Measured properties

composition	electronic permittivity (experimental)
CdS (optical dielectric constant)	5.2
ZnS (square of refractive index extrapolated to long wavelength)	5.1
Cr2O3 (R-3c, corundum, along c, 298 K)	6
NaBr	2.6
HgSe (2.4e+18 carriers per cm³, at 16300 nm, lattice part, derived from reflection minimum and measured electron mass)	14
C (diamond, table mostly at 300 K)	5.5
CsF (Fm-3m, rock salt)	2.2
Al2SiO5 (sillimanite, optical frequencies, along c)	2.8
RbF (low temperature)	1.9
SnO2 (P42/mnm, rutile, in the basal plane)	3.8
CdSe	5.8
GaAs (87 K)	10